In the laboratory, CaMg(CO3)2 (dolomite, average index) shows a refractive index of 1.6.
According to lab measurements, ZnO (at 450 nm, uniaxial crystal, along c) has a refractive index of 2.123.
In the laboratory, MgSO4(H2O)7 (at 361 nm, least principal value, 293 K) shows a refractive index of 1.4492.
According to lab measurements, K2Na4Ca3Ti2Be4Si12O38 (Fddd, odintsovite, white light, middle principal value) has a refractive index of 1.644.
According to lab measurements, CdS (film, at 7000 nm) has a refractive index of 2.27.
According to lab measurements, SiO2 (amorphous, at 9.993e+07 nm, fused silica, microwave, at 3 GHz) has a refractive index of 1.944.
According to lab measurements, NH4F (solid, extrapolated to infinite wavelength) has a refractive index of 1.312.
In the laboratory, CuSeO4(H2O)1 (at 589 nm, least principal value) shows a refractive index of 1.708.
In the laboratory, Al2Si2O5(OH)4 (at 589 nm, kaolinite, least principal value) shows a refractive index of 1.562.
In the laboratory, Ca5(PO4)3F (at 688 nm, fluorapatite, natural crystal, along c) shows a refractive index of 1.6326.
In the laboratory, MgSO4(H2O)7 (at 589 nm, epsomite, greatest principal value) shows a refractive index of 1.461.
In the laboratory, TlBr (at 440 nm) shows a refractive index of 2.65.
In the laboratory, Cs2Zn(SO4)2(H2O)6 (at 656 nm, greatest principal value) shows a refractive index of 1.5068.
In the laboratory, Mn2NaSi3O8(OH) (P-1, at 589 nm, serandite, least principal value) shows a refractive index of 1.66.
In the laboratory, Ca12Al2Si18O33(OH)36 (at 589 nm, tacharanite, parallel to fibre, natural sample, along b) shows a refractive index of 1.535.
According to lab measurements, PbSeO4 (at 589 nm, orthorhombic, greatest principal value) has a refractive index of 1.98.
According to lab measurements, SiO2 (at 589 nm, tridymite, natural low tridymite, minor Na, K, Al likely, greatest principal value) has a refractive index of 1.486.
According to lab measurements, SrCO3 (Pnma, at 589 nm, strontianite, middle principal value) has a refractive index of 1.667.
In the laboratory, NaAlAsO4F (C2/c, at 589 nm, durangite, middle principal value) shows a refractive index of 1.673.
According to lab measurements, Al2(SO4)3(H2O)18 (at 589 nm, alunogenite, least principal value) has a refractive index of 1.467.
In the laboratory, Be3Al2Si6O18 (at 589 nm, beryl, emerald, approximate) shows a refractive index of 1.57.
According to lab measurements, Cu3Ba(VO4)2(OH)2 (at 589 nm, vesignieite, middle principal value) has a refractive index of 2.07.
According to lab measurements, Si3N4 (amorphous, film, high-temperature CVD) has a refractive index of 2.
According to lab measurements, Pb0.88La0.12(Zr0.40Ti0.60)0.97O3 (ceramic, at 633 nm) has a refractive index of 2.57.
In the laboratory, Pb2Ca6(SO4)2(OH)2(H2O)4Mn(Si3O9)2 (C2/m, at 589 nm, roeblingite, middle principal value) shows a refractive index of 1.66.
According to lab measurements, TeO2 (at 1152 nm, paratellurite, in the basal plane, 298 K) has a refractive index of 2.1955.
In the laboratory, BaF2 (at 589 nm, cation coordination 9, mean if anisotropic) shows a refractive index of 1.518.
In the laboratory, CaMgSiO4 (at 589 nm, monticellite, greatest principal value) shows a refractive index of 1.668.
According to lab measurements, ZnCO3 (at 589 nm, smithsonite, greatest principal value) has a refractive index of 1.848.
In the laboratory, K2Ni2(SO4)3 (langbeinite, 450 to 650 nm) shows a refractive index of 1.7.
According to lab measurements, KAlSi2O6 (at 589 nm, leucite, tetragonal, middle principal value) has a refractive index of 1.509.
According to lab measurements, SmCl3(H2O)6 (at 589 nm, greatest principal value) has a refractive index of 1.573.